Reported measurements

## KMnCl3(H2O)2 (triclinic)
Experimental results
unit cell: a = 6.49 Å, b = 6.91 Å, c = 9.91 Å

## Ba(VO)2(PO4)2
Experimental results
unit cell: a = 5.22 Å, b = 9.17 Å, c = 16.325 Å

## Cs2PdBr6 (Fm-3m, K2PtCl6 type)
Experimental results
unit cell: a = 10.64 Å

## Ce3Br(SiS4)2 (monoclinic)
Experimental results
unit cell: b = 7.764 Å

## Sr0.85Yb4.15Al2Sb6 (orthorhombic)
Experimental results
unit cell: a = 7.331 Å, b = 23.118 Å, c = 4.45 Å

## Ba8Cd7.6Ge38.4 (clathrate type I, 298 K)
Experimental results
unit cell: a = 10.95 Å

## BaPbO3 (powder, orthorhombic perovskite)
Experimental results
unit cell: a = 6.056 Å, b = 6.009 Å, c = 8.496 Å

## FeCr2O4 (xieite)
Experimental results
unit cell: a = 9.462 Å, b = 9.562 Å, c = 2.916 Å

## Bi2.75Nd0.25Ti1.5W0.5O9 (powder, orthorhombic Aurivillius m=2)
Experimental results
unit cell: a = 5.386 Å, b = 5.374 Å, c = 24.857 Å

## Rb4Th(MoO4)4 (triclinic)
Experimental results
unit cell: a = 11.14 Å, b = 12.28 Å, c = 6.51 Å

## LaNi4.1Co0.2Mn0.4Al0.3
Experimental results
unit cell: a = 5.061 Å, c = 4.036 Å

## LuPO4 (I41/amd, powder, zircon, 298 K)
Experimental results
unit cell: a = 6.79 Å, c = 5.956 Å

## Al2(PO4)(OH)3 (augelite)
Experimental results
unit cell: a = 13.13 Å, b = 7.98 Å, c = 5.07 Å

## Mo3Si (Pm-3n, A15)
Experimental results
unit cell: a = 4.888 Å

## CaAl2SiO6 (Ca Tschermak molecule, diopside type, 298 K)
Experimental results
unit cell: a = 9.615 Å, b = 8.661 Å, c = 5.272 Å

## BiMnO3 (powder, distorted perovskite, pseudotriclinic perovskite subcell, Z = 1, high-pressure synthesised, 300 K)
Experimental results
unit cell: b = 3.989 Å